Measured properties

In the laboratory, Li(Fe0.9Al0.1)5O8 (spinel, 0 K) shows a saturation moment per atom of 0.284 μB. In the laboratory, Tb3Fe5O12 (Ia-3d, garnet, 0 K) shows a saturation moment per atom of 0.91 μB. According to lab measurements, Fe3O4 (inverse spinel, from saturation magnetization, extrapolated to 0 K) has a saturation moment per atom of 0.581 μB. In the laboratory, Ni (saturation moment at absolute zero, 0 K) shows a saturation moment per atom of 0.61 μB. According to lab measurements, Co2TiGa (at 4.2 or 5 K) has a saturation moment per atom of 0.188 μB. In the laboratory, Mn1.77Sn (P63/mmc, Ni2In type) shows a saturation moment per atom of 0.786 μB. According to lab measurements, HoCoAl (P63/mmc, MgZn2 type) has a saturation moment per atom of 2.85 μB. According to lab measurements, Pt0.977Fe0.023 has a saturation moment per atom of 0.112 μB. According to lab measurements, La0.60Ba0.40Fe0.10Mn0.90O3 (perovskite, maximum field 2 T, 10 K) has a saturation moment per atom of 0.592 μB. According to lab measurements, Eu0.96Fe4Sb12 (Im-3, filled skutterudite, printed per Eu) has a saturation moment per atom of 0.289 μB. In the laboratory, Ce3Fe27.5V1.5H6.5 (C2/m, powder, 4.2 K) shows a saturation moment per atom of 1.35 μB. In the laboratory, MnSb (P63/mmc, NiAs type) shows a saturation moment per atom of 1.8 μB. According to lab measurements, CoVSb (F-43m, C1b, annealed at 850 C, weak itinerant ferromagnet) has a saturation moment per atom of 0.06 μB. In the laboratory, Tb0.37Y2.63Fe5O12 (garnet, easy axis, extrapolated to zero internal field, along [001], 4.2 K) shows a saturation moment per atom of 0.122 μB. In the laboratory, Co (close-packed) shows a saturation moment per atom of 1.7 μB. In the laboratory, Pr2Co15Mn2 (293 K) shows a saturation moment per atom of 1.52 μB.